Measurements on TaC yield a melting point of 3800 °C.
By experiment, one obtains for MgF2 a melting point of 1271 °C.